Measured properties

[experimental] As2S3 (amorphous, glass, 306 to 438 K): linear thermal expansion coefficient = 25 10⁻⁶/K
[experimental] Ga2O3 (β, mean, below room temperature, along [100]): linear thermal expansion coefficient = 1.8 10⁻⁶/K
[experimental] Pu (α, simple monoclinic, 298 to 395 K): linear thermal expansion coefficient = 59 10⁻⁶/K
[experimental] Be (20 K): linear thermal expansion coefficient = 0.0046 10⁻⁶/K
[experimental] Fe2Mo3O12 (P21/c, monoclinic, average linear, 298 to 773 K): linear thermal expansion coefficient = 9.7 10⁻⁶/K
[experimental] UN (Fm-3m, NaCl type): linear thermal expansion coefficient = 8 10⁻⁶/K
[experimental] CaMg0.7Al0.6Si1.7O6 (C2/c, clinopyroxene, along a*): linear thermal expansion coefficient = 6.7 10⁻⁶/K
[experimental] SiO2 (amorphous, at 273 or 293 K): linear thermal expansion coefficient = 0.42 10⁻⁶/K
[experimental] Al2O3 (R-3c, α (sapphire), along c, 273 to 1473 K): linear thermal expansion coefficient = 9.2 10⁻⁶/K
[experimental] Ga2O3 (R-3c, film, α (corundum), epitaxial film on sapphire, thermal stress present, along c): linear thermal expansion coefficient = 11 10⁻⁶/K
[experimental] La (superconducting state, 4 K): linear thermal expansion coefficient = 0.16 10⁻⁶/K
[experimental] S (75 K): linear thermal expansion coefficient = 36 10⁻⁶/K
[experimental] B4C (298 to 1273 K): linear thermal expansion coefficient = 5.5 10⁻⁶/K
[experimental] Si3N4 (bulk value, 293 to 2173 K): linear thermal expansion coefficient = 3.6 10⁻⁶/K
[experimental] Mg (99.8% purity, 293 K): linear thermal expansion coefficient = 25 10⁻⁶/K
[experimental] CdSe (P63mc, wurtzite, along c, 300 K): linear thermal expansion coefficient = 2.8 10⁻⁶/K
[experimental] Mg2SiO4 (Pnma, forsterite, mean coefficient): linear thermal expansion coefficient = 9.8 10⁻⁶/K
[experimental] Ti (α, 298 to 773 K): linear thermal expansion coefficient = 10 10⁻⁶/K
[experimental] Gd (298 K): linear thermal expansion coefficient = 9 10⁻⁶/K
[experimental] SiC (ceramic, heating-element material, 293 to 1273 K): linear thermal expansion coefficient = 5.2 10⁻⁶/K
[experimental] Ge (Fd-3m, diamond cubic, 293 K): linear thermal expansion coefficient = 5.7 10⁻⁶/K
[experimental] LiAlSi5O12 (polycrystal, 293 to 873 K): linear thermal expansion coefficient = 0.7 10⁻⁶/K
[experimental] Hf2InC: linear thermal expansion coefficient = 7.6 10⁻⁶/K
[experimental] MgTiO3 (R-3, powder, geikielite, 25 C value of fit over 25-890 C, along c, 298 K): linear thermal expansion coefficient = 11 10⁻⁶/K